Experimental results

According to lab measurements, KNbO3 (at 1064 nm, d131) has a second-harmonic coefficient of 9.4 pm/V.
In the laboratory, KTiOAsO4 (d33, for mid-IR use) shows a second-harmonic coefficient of 16.2 pm/V.